| formula | thermal conductivity [W/(m K)], lab-measured |
|---|---|
| Al (673 K) | 228 |
| Si0.8Ge0.2 (polycrystal, 2.2e+20 carriers per cm³, lattice part, n-type, P-doped, grain size 1-10 um, approximate, 298 K) | 3.8 |
| Ag (Fm-3m, fcc) | 410.3 |
| UO2 (average over the temperature range, 473 to 1273 K) | 3.6 |
| TiO0.83 (173 K) | 4.6 |
| PbS (lattice part, natural undoped sample, 200 K) | 3.15 |
| Mo (1473 K) | 93.7 |
| Pb (sand cast, 296 K) | 35 |
| Fe0.923Si0.077 (approximate, composition from weight percent, 273 K) | 20 |
| Al2O3 (ceramic, α, 99.8% pure, 0.2% porosity, 3 um grains) | 29.4 |
| ThO2 (single crystal or low-porosity sintered, 673 K) | 5.86 |
| Sr5(PO4)3F (undoped) | 2 |
| Ga2O3 (β, along [010], 298 K) | 22 |
| K (300 K) | 102 |
| Al2O3 (ceramic, purity >96%) | 20 |
| ZnS (m-ZnS grade) | 27 |
| Bi2Te2.55Se0.45 (n-type, doped with 0.12 wt% AgI, total) | 1.17 |
| Te (hexagonal, along a, 500 K) | 1.5 |
| C (graphite, pyrolytic graphite, in the basal plane, 173.2 K) | 3870 |
| Pu0.934Ga0.066 (δ, 298 K) | 7.46 |
| PbSe (cubic, 500 K) | 1 |
| UO2 (fcc, 298 K) | 8.7 |
| CaSO4(H2O)2 (gypsum, 293 K) | 1.26 |
| Re (1273 K) | 46 |
| C (Fd-3m, diamond, type IIa, nitrogen-free) | 2400 |
| UN (Fm-3m, NaCl type, 1300 K) | 23 |
| LaMgAl11O19 | 2.55 |
| BeO (ceramic, substrate, density 2.85 g/cm3, 293 K) | 260 |
| MgO (ceramic, sintered, 0% porosity, 400 K) | 36 |
| AlN (ceramic, substrate, 300 K) | 170 |
| PbSe (5.4e+18 carriers per cm³, p-type, carriers at 300 K, 80 K) | 5.2 |
| MgO | 33.9 |